Laboratory data

compound, source, microindentation hardness [kgf/mm²]
TiN, experimental, 2160
"NbC (Fm-3m, NaCl type)", experimental, 2470
GdB6, experimental, 1850
"HfC (Fm-3m, B1 (rock-salt), 50 g load)", experimental, 2700